| composition | density [g/cm³], experimental |
|---|---|
| KAlSi3O8 (P-1, microcline) | 2.58 |
| Pt0.847Rh0.125Au0.028 (293 K) | 20.42 |